Experiments find that NbSe2 has an elastic constant C44 of 19 GPa. Experiment gives LaB6 (read from a figure, 80 K) an elastic constant C44 of 78.5 GPa. Experiments find that KBr (adiabatic, 298 K) has an elastic constant C44 of 5.4 GPa. Experiment gives PbMg0.2233Nb0.4467Ti0.33O3 (poled, small signal, laboratory grade) an elastic constant C44 of 69 GPa. Experiment gives Ge (Fd-3m, diamond, adiabatic, 298 K) an elastic constant C44 of 66.799 GPa. Experiment gives MgO (periclase, 298 K) an elastic constant C44 of 148 GPa. Experiments find that Sn (Fd-3m, gray tin, 300 K) has an elastic constant C44 of 36.2 GPa. Experiment gives KC24 (stage-2, from TA phonon dispersion slope, 295 K) an elastic constant C44 of 0.89 GPa. Experiments find that Pb5(GeO4)(VO4)2 (hexagonal, 293 K) has an elastic constant C44 of 17 GPa. Experiment gives CaMoO4 (tetragonal, 298 K) an elastic constant C44 of 36.74 GPa. Experiments find that KF (Fm-3m, B1, adiabatic, 298 K) has an elastic constant C44 of 12.81 GPa. Experiments find that KBr (cubic, 298 K) has an elastic constant C44 of 5.1 GPa. Experiments find that Pd has an elastic constant C44 of 71.2 GPa. Experiment gives LiAlSi2O6 (spodumene, 298 K) an elastic constant C44 of 70.1 GPa. Experiments find that C (Fd-3m, diamond, isotopically pure 12C) has an elastic constant C44 of 578.3 GPa. Experiment gives ZnTe (F-43m, B3, 295 K) an elastic constant C44 of 31.3 GPa. Experiments find that TlCl0.7Br0.3 (cubic, 298 K) has an elastic constant C44 of 7.23 GPa. Experiment gives FeS2 (cubic) an elastic constant C44 of 109.4 GPa. Experiments find that CaF2 (fluorite, 298 K) has an elastic constant C44 of 33.8 GPa. Experiments find that NaCl (adiabatic) has an elastic constant C44 of 11.9 GPa. Experiments find that Mg2SiO4 (Fd-3m, ringwoodite (γ)) has an elastic constant C44 of 131 GPa. Experiments find that PbTe (150 K) has an elastic constant C44 of 14.35 GPa. Experiments find that Cu (77 K) has an elastic constant C44 of 81.78 GPa. Experiments find that HIO3 (α) has an elastic constant C44 of 16.9 GPa. Experiment gives Al2SiO5 (sillimanite) an elastic constant C44 of 122.4 GPa. Experiment gives SiC (hexagonal, 298 K) an elastic constant C44 of 168 GPa. Experiment gives Cu0.9519Al0.0481 an elastic constant C44 of 74.9 GPa. Experiment gives Y3Al5O12 an elastic constant C44 of 113.7 GPa. Experiments find that CuCl (F-43m, sphalerite, 300 K) has an elastic constant C44 of 14.5 GPa. Experiments find that Mo has an elastic constant C44 of 108 GPa. Experiment gives Ti0.8619Cr0.1381 (bcc, brine quenched) an elastic constant C44 of 44.2 GPa. Experiment gives ZnS (cubic, constant E, 77 K) an elastic constant C44 of 46.55 GPa.